Measured properties

compound & method & diffusion coefficient [cm²/s] \\
\hline
SiO2 (amorphous, film, for Sb, 1473 K) & experiment & 1.5e-14 \\
Be (P63/mmc, α, hcp, Au-implanted, solubility-limited, for Au, in the basal plane, 1053 K) & experiment & 6.5e-11 \\
SiO2 (amorphous, vitreous silica, for P, 1273 K) & experiment & 8e-14 \\
LiNi0.8Co0.15Al0.05O2 (layered, approximate, for Li, 298 K) & experiment & 3e-10 \\